Laboratory data

Experiments find that Rb2UO2(SO4)2(H2O)2 (at 589 nm, least principal value) has a refractive index of 1.6.
Experiments find that BaSi2O4(OH)2(H2O)2 (P21/c, at 589 nm, krauskopfite, greatest principal value) has a refractive index of 1.6.
Experiments find that SmCl3(H2O)6 (at 589.3 nm, monoclinic, middle principal value) has a refractive index of 1.6.
Experiments find that K3Li2Nb5O15 (tungsten bronze, in the basal plane) has a refractive index of 2.3.
Experiment gives ZnS (at 8000 nm) a refractive index of 2.2.
Experiments find that NaCe(SO4)2 (at 589 nm, greatest principal value) has a refractive index of 1.7.
Experiments find that PbSe (at 632 nm, 298 K) has a refractive index of 3.7.
Experiment gives BaCl2(H2O)2 (at 589 nm, least principal value) a refractive index of 1.6.
Experiment gives Fe2(SO4)3(H2O)9 (at 589 nm, coquimbite, along c) a refractive index of 1.6.
Experiments find that GaAs (at 405 nm) has a refractive index of 4.4.
Experiment gives Mn (at 245 nm) a refractive index of 0.83.
Experiment gives SiC (P63mc, at 620 nm, 6H, in the basal plane, 293 K) a refractive index of 2.6.